Measurements on CdS (impurities at least 1e16 cm-3, along c, 150 K) yield a thermal conductivity of 43 W/(m K).
By experiment, one obtains for SiO2 (amorphous, vitreous silica, 298 K) a thermal conductivity of 1.4 W/(m K).